{"formula": "AlSb (cubic)", "source": "measured", "electronic permittivity": 10.24}
{"formula": "Te (trigonal, in the basal plane)", "source": "measured", "electronic permittivity": 23}
{"formula": "CuBr (F-43m, zincblende)", "source": "measured", "electronic permittivity": 4.84}
{"formula": "GaSe (P-6m2, ε, 0.8-1.1 um, in the basal plane, 298 K)", "source": "measured", "electronic permittivity": 7.1}
{"formula": "KAl3Si3O10(OH)2 (muscovite, at optical frequencies, along a)", "source": "measured", "electronic permittivity": 2.46}
{"formula": "InP (cubic)", "source": "measured", "electronic permittivity": 9.61}
{"formula": "SrLaAlO4 (I4/mmm, tetragonal, along a)", "source": "measured", "electronic permittivity": 4.2}
{"formula": "Al2O3 (along c)", "source": "measured", "electronic permittivity": 3.1}
{"formula": "CuInSe2 (I-42d, chalcopyrite, along c)", "source": "measured", "electronic permittivity": 8.5}
{"formula": "PbS (298 K)", "source": "measured", "electronic permittivity": 16.8}
{"formula": "KAlSi2O6 (leucite, at optical frequencies, along c)", "source": "measured", "electronic permittivity": 2.27}
{"formula": "AgI (tetrahedrally coordinated)", "source": "measured", "electronic permittivity": 4.9}
{"formula": "CdSiAs2 (in the basal plane)", "source": "measured", "electronic permittivity": 11.6}
{"formula": "HgTe", "source": "measured", "electronic permittivity": 15.1}
{"formula": "RbBr (square of refractive index)", "source": "measured", "electronic permittivity": 2.36}
{"formula": "AlAs (F-43m, film, zincblende, polycrystalline film, 300 K)", "source": "measured", "electronic permittivity": 8.5}
{"formula": "KF (low temperature)", "source": "measured", "electronic permittivity": 1.86}
{"formula": "Bi2Te3 (R-3m, trigonal, along c)", "source": "measured", "electronic permittivity": 50}
{"formula": "CdS (hexagonal, along c, 300 K)", "source": "measured", "electronic permittivity": 5.5}
{"formula": "Al2O3 (from refractive index squared)", "source": "measured", "electronic permittivity": 3.4}
{"formula": "CsCl (Pm-3m, CsCl type)", "source": "measured", "electronic permittivity": 2.62}
{"formula": "GaN (P63mc, wurtzite)", "source": "measured", "electronic permittivity": 5.5}
{"formula": "Al2O3 (from n squared)", "source": "measured", "electronic permittivity": 3.1}
{"formula": "GaSb (square of refractive index)", "source": "measured", "electronic permittivity": 13.69}
{"formula": "KCl (squared refractive index extrapolated from visible to infinite wavelength)", "source": "measured", "electronic permittivity": 2.17}
{"formula": "Pb0.94Sn0.06Te (4.7e+17 carriers per cm³, p-type, 82 K)", "source": "measured", "electronic permittivity": 38.8}
{"formula": "CdSe (P63mc, wurtzite)", "source": "measured", "electronic permittivity": 6.35}
{"formula": "TiO2 (rutile, along c, 300 K)", "source": "measured", "electronic permittivity": 8.4}
{"formula": "SiC (15R, in the basal plane, 300 K)", "source": "measured", "electronic permittivity": 6.52}
{"formula": "Ag0.4In1.6Te2.6 (298 K)", "source": "measured", "electronic permittivity": 12.3}
{"formula": "Cu2O (Pn-3m, cubic)", "source": "measured", "electronic permittivity": 6.5}
{"formula": "SrO (Fm-3m, rock-salt)", "source": "measured", "electronic permittivity": 3.45}